Reported measurements

In the laboratory, InAs shows a refractive index of 3.5.
In the laboratory, Al2O3 (R-3c, at 589 nm, corundum, mean of the principal indices) shows a refractive index of 1.8.
In the laboratory, CaAl2Si3O10(H2O)3 (at 589 nm, scolecite, middle principal value) shows a refractive index of 1.5.
In the laboratory, CdGeP2 (I-42d, at 1000 nm, chalcopyrite, along c) shows a refractive index of 3.4.